Laboratory data

- NpO2 (298.15 K): heat capacity (lab-measured) 66.2 J/(mol K)
- BiI3 (R-3, trigonal, D0_5 type, 298.15 K): heat capacity (lab-measured) 105.9 J/(mol K)
- Na2O (298.15 K): heat capacity (lab-measured) 68.2 J/(mol K)
- U (298 K): heat capacity (lab-measured) 28 J/(mol K)
- BeO: heat capacity (lab-measured) 24 J/(mol K)
- Ho: heat capacity (lab-measured) 27.3 J/(mol K)
- S (face-centred orthorhombic): heat capacity (lab-measured) 23.5 J/(mol K)
- W (polycrystal, forged or extruded, 298 K): heat capacity (lab-measured) 25.4 J/(mol K)
- FeSi (298.16 K): heat capacity (lab-measured) 47.8 J/(mol K)
- CuCN (298 K): heat capacity (lab-measured) 61 J/(mol K)
- CuCl2 (298 K): heat capacity (lab-measured) 71.88 J/(mol K)
- Si (298 K): heat capacity (lab-measured) 21.2 J/(mol K)